## Au (film, at 1000 nm, evaporated)
Measured results
refractive index: 0.194

## K2PtI2(NO2)2(H2O)2 (at 589 nm, along c)
Measured results
refractive index: 1.6527

## ZnO (at 656.3 nm, zincite, along c)
Measured results
refractive index: 2

## Y3Al5O12 (Tm and Ho co-doped)
Measured results
refractive index: 1.83

## S (Fddd, at 535 nm, α, least principal value)
Measured results
refractive index: 1.9764

## NH4Cl (at 589 nm, salammoniac)
Measured results
refractive index: 1.639

## Li2S2O6(H2O)2 (at 589 nm, orthorhombic, least principal value)
Measured results
refractive index: 1.5487

## BaSO4 (powder, barite, average index, filler grade)
Measured results
refractive index: 1.64

## Ge (Fd-3m, diamond)
Measured results
refractive index: 3.99

## Al2O3
Measured results
refractive index: 1.7

## Ge (at 5000 nm)
Measured results
refractive index: 4.02

## CaTiSiO5 (C2/c, at 589 nm, titanite, middle principal value)
Measured results
refractive index: 1.93

## GaAs (infrared)
Measured results
refractive index: 3.43

## MgO (at 1000 nm, Irtran 5 material, 293 K)
Measured results
refractive index: 1.7227

## NH4B5O6(OH)4 (P21/c, at 589 nm, larderellite, approximate, middle principal value)
Measured results
refractive index: 1.52

## Na0.2Ca0.8Al1.8Si2.2O8 (at 589 nm, plagioclase (bytownite), low-temperature, middle principal value)
Measured results
refractive index: 1.5729